Reported measurements

- Bi2Te3 (Sb2Te3 type, indirect gap, nearly intrinsic crystal, optical transmission): temperature slope of the gap (measured) -0.095 meV/K
- C (Fd-3m, diamond, indirect gap): temperature slope of the gap (measured) -0.05 meV/K
- EuS (absorption threshold, above the magnetic ordering region, optical absorption): temperature slope of the gap (measured) -0.17 meV/K
- HgI2 (red, 285 to 400 K): temperature slope of the gap (measured) -0.65 meV/K
- B (300 K): temperature slope of the gap (measured) -0.4 meV/K
- Mg2Sn: temperature slope of the gap (measured) -0.32 meV/K
- SnS2 (P-3m1, trigonal): temperature slope of the gap (measured) -0.86 meV/K
- TeI (α, allowed transition, optical absorption): temperature slope of the gap (measured) -0.878 meV/K
- AgGaGe5Se12 (100 to 300 K): temperature slope of the gap (measured) -0.95 meV/K
- AlSb (indirect gap): temperature slope of the gap (measured) -0.35 meV/K
- Ge (cubic): temperature slope of the gap (measured) -0.45 meV/K
- InSb (direct): temperature slope of the gap (measured) -0.28 meV/K
- Si: temperature slope of the gap (measured) -0.24 meV/K
- GaTe: temperature slope of the gap (measured) -0.36 meV/K
- CdS (P63mc, wurtzite): temperature slope of the gap (measured) -0.5 meV/K
- AlSb (F-43m, zincblende): temperature slope of the gap (measured) -0.4 meV/K
- ZnS (cubic, reflectivity): temperature slope of the gap (measured) -0.53 meV/K
- InAs (from fit to gap versus temperature, 300 K): temperature slope of the gap (measured) -0.3 meV/K
- Sb5O7I (P21/c, 2MC, ferroelastic phase, below 481 K, optical absorption edge): temperature slope of the gap (measured) -1.46 meV/K
- InSb (linear coefficient): temperature slope of the gap (measured) -0.28 meV/K
- AlAs (F-43m, zinc blende, 300 K): temperature slope of the gap (measured) -0.5 meV/K
- GaN (F-43m, film, zincblende, linear slope of luminescence peak above 200 K, cathodoluminescence): temperature slope of the gap (measured) -0.35 meV/K
- Ge (above 200 K, constant slope, optical absorption edge): temperature slope of the gap (measured) -0.37 meV/K
- Ga0.47In0.53As (direct gap, derivative of fit to measured gap, 298 K): temperature slope of the gap (measured) -0.37 meV/K